{"formula": "HfO2 (amorphous, film, indirect, grown at 400 °C, Hf:O 1:2.33 by RBS, ellipsometry, 300 K)", "source": "experimental", "optical gap [eV]": 5.35}
{"formula": "ZnGeN2 (film, annealed near 800 C, reduced cation disorder, Zn-poor, PLE Tauc-like plot, 298 K)", "source": "experimental", "optical gap [eV]": 3.32}
{"formula": "Ga2O3 (C2/m, film, β, single-crystalline (100) film, 298 K)", "source": "experimental", "optical gap [eV]": 4.75}
{"formula": "ZnO (P63mc, powder, wurtzite, approximate, from absorption edge, diffuse reflectance)", "source": "experimental", "optical gap [eV]": 3.2}
{"formula": "Sn3Se5Cl2 (reflection spectra)", "source": "experimental", "optical gap [eV]": 1.5}
{"formula": "BiSI (light polarised E perpendicular to c)", "source": "experimental", "optical gap [eV]": 1.58}
{"formula": "LiF (approximate one-photon absorption edge)", "source": "experimental", "optical gap [eV]": 11.6}
{"formula": "ZnO (film, approximate, electron beam evaporated polycrystalline films, spectroscopic ellipsometry)", "source": "experimental", "optical gap [eV]": 3.2}
{"formula": "CuBi2O4 (UV-vis absorption edge)", "source": "experimental", "optical gap [eV]": 1.76}
{"formula": "Zn0.5Mg0.5Ga2O4 (spinel, optical absorption)", "source": "experimental", "optical gap [eV]": 4.75}
{"formula": "SiC (F-43m, 3C, exciton energy gap, 300 K)", "source": "experimental", "optical gap [eV]": 2.36}
{"formula": "V2O5 (film, sol-gel film, annealed at 473 K, optical absorption)", "source": "experimental", "optical gap [eV]": 2.42}